Laboratory data

- Fe3Al2Si3O12 (almandine, 298 K): standard entropy (measured) 339.7 J/(mol K)
- CoI2 (298 K): standard entropy (measured) 158.2 J/(mol K)
- SnS (orthorhombic, 298 K): standard entropy (measured) 77 J/(mol K)
- Ba(IO3)2(H2O) (monoclinic): standard entropy (measured) 323 J/(mol K)